Reported measurements

By experiment, one obtains for Cu2MnAl (Heusler, for Mn) an ordered moment of 4 μB.

By experiment, one obtains for UNi2 (for U) an ordered moment of 0.08 μB.

By experiment, one obtains for Fe2O3 (R-3c, hematite, bulk, for Fe) an ordered moment of 4.9 μB.

By experiment, one obtains for HoGa (Cmcm, powder, CrB type, for Ho, 3 K) an ordered moment of 8.8 μB.

Measurements on CoCl2 (rhombohedral, for Co) yield an ordered moment of 3 μB.

Measurements on LaMnO3 (for Mn) yield an ordered moment of 3.7 μB.

Measurements on MnO (NaCl type, for Mn) yield an ordered moment of 4.7 μB.

Measurements on FeNi3 (Pm-3m, Cu3Au type (L1_2), for Fe, 298 K) yield an ordered moment of 2.97 μB.

Measurements on CsVBr3 (P63/mmc, CsNiCl3 type, extrapolated to 0 K, for V) yield an ordered moment of 1.8 μB.

Measurements on Fe (spin moment, 3d plus 4s, for Fe) yield an ordered moment of 2.18 μB.

By experiment, one obtains for CeMg (Pm-3m, CsCl type, for Ce, 4.2 K) an ordered moment of 1.85 μB.

By experiment, one obtains for URu2Si2 (antiferromagnetic ordered moment, below 17 K transition, for U) an ordered moment of 0.03 μB.